Ag (extrapolated to 0 K, 0 K) | lab-measured | elastic constant C44 51 GPa